{"formula": "VOBr (300 K)", "source": "measured", "unit cell": "a = 3.778 Å, b = 8.411 Å, c = 3.405 Å"}
{"formula": "Ru7B3 (P63mc, Ru7B3 type)", "source": "measured", "unit cell": "a = 7.47 Å, c = 4.71 Å"}
{"formula": "Li0.8Rh4Sb11Sn (Im-3, filled skutterudite)", "source": "measured", "unit cell": "a = 9.248 Å"}
{"formula": "MgAl2O4 (Fd-3m, H1_1 (spinel type))", "source": "measured", "unit cell": "a = 8.09 Å"}
{"formula": "NiAsS (P213, cubic)", "source": "measured", "unit cell": "a = 5.68 Å"}
{"formula": "Ir3Zr (Pm-3m, L1_2)", "source": "measured", "unit cell": "a = 3.94 Å"}
{"formula": "CsNd2Ti2TaO10 (P4/mmm, Dion-Jacobson)", "source": "measured", "unit cell": "a = 3.832 Å, c = 15.276 Å"}
{"formula": "NaTaO3 (orthorhombic perovskite, pseudo-monoclinic perovskite subcell, a = b, not the orthorhombic cell, 293 K)", "source": "measured", "unit cell": "a = 3.89 Å"}